Reported measurements

By experiment, one obtains for CuInSe2 (with CuInS2) a size of the valence band offset of 0.87 eV.

Measurements on Ge ((111) face, Si deposited on cleaved Ge(111), with Si) yield a size of the valence band offset of 0.4 eV.